Laboratory data

According to lab measurements, Ni4B3 (orthorhombic, 298 K) has a formation enthalpy of -179.1 kJ/mol. According to lab measurements, AgReO4 has a formation enthalpy of -736.38 kJ/mol. In the laboratory, BaSO4 (barite, 298 K) shows a formation enthalpy of -1465 kJ/mol. In the laboratory, Na2Ti3O7 (monoclinic, 298 K) shows a formation enthalpy of -3481.9 kJ/mol. In the laboratory, Ba(ClO3)2(H2O) (298 K) shows a formation enthalpy of -1069 kJ/mol. In the laboratory, SnTe shows a formation enthalpy of -61.1 kJ/mol. In the laboratory, ZrSi shows a formation enthalpy of -147.8 kJ/mol. In the laboratory, NaBO3(H2O)4 (298 K) shows a formation enthalpy of -2114.2 kJ/mol. According to lab measurements, Na2SO4 (orthorhombic, 298 K) has a formation enthalpy of -1389.5 kJ/mol. In the laboratory, SiI4 shows a formation enthalpy of -192 kJ/mol. According to lab measurements, CaSO4 (beta soluble) has a formation enthalpy of -1420.8 kJ/mol. In the laboratory, MgSO4(H2O)7 (epsomite, 298 K) shows a formation enthalpy of -3388.7 kJ/mol.